Experimental results

By experiment, one obtains for Pt (film, at 256 nm) a refractive index of 1.169.
By experiment, one obtains for RbFe3(SO4)2(OH)6 (at 589 nm, least principal value) a refractive index of 1.72.
Measurements on AsS (at 589 nm, realgar, greatest principal value) yield a refractive index of 2.704.
By experiment, one obtains for BaB2O4 (at 532 nm, β, in the basal plane) a refractive index of 1.6743.
By experiment, one obtains for SiO2 (at 589 nm, quartz, single value for anisotropic crystal) a refractive index of 1.547.
By experiment, one obtains for KB5O8(H2O)4 (at 600 nm, along b, 298 K) a refractive index of 1.4334.
Measurements on SnO2 (P42/mnm, cassiterite, green light, artificial violet crystal, along c) yield a refractive index of 2.1045.
Measurements on KCl (at 124 nm) yield a refractive index of 1.16.
By experiment, one obtains for Bi1Tb2Fe4.5Ga0.5O12 (film, at 1310 nm, garnet) a refractive index of 2.356.
By experiment, one obtains for Mg3B2O6 (Pnnm, at 589 nm, kotoite, middle principal value) a refractive index of 1.653.
By experiment, one obtains for Bi2U2O9(H2O)3 (at 589 nm, uranospaerite) a refractive index of 1.981.
By experiment, one obtains for ZrSiO4 (at 589 nm, zircon, 293 K) a refractive index of 1.92.